As measured, La4Ni2.7Fe0.3O10 (Ruddlesden-Popper n = 3) is found to have a unit cell of a = 5.427 Å, b = 28.013 Å, c = 5.481 Å.
As measured, KAlSiO4 (P63, kalsilite, natural) is found to have a unit cell of a = 5.161 Å, c = 8.693 Å.
Pb2P2Se6 (monoclinic, cell setting with beta 91.51 deg) was studied experimentally, and its unit cell equals a = 6.897 Å, b = 7.642 Å, c = 9.696 Å.
Nb2C (hexagonal) was studied experimentally, and its unit cell equals a = 3.106 Å, c = 4.946 Å.
GdAl3(BO3)4 was studied experimentally, and its unit cell equals a = 7.262 Å, b = 9.315 Å, c = 16.184 Å.
As measured, Cu2Se (Fm-3m, α, cubic) is found to have a unit cell of a = 5.75 Å.
As measured, SmCoO3 (perovskite, cubic or pseudocubic perovskite cell) is found to have a unit cell of a = 3.75 Å.
As measured, Hg5In2Se8 (cubic) is found to have a unit cell of a = 11.888 Å.